Measured properties

| composition | linear thermal expansion coefficient [10⁻⁶/K], lab-measured |
|---|---|
| C (graphite, along c, 300 K) | 28 |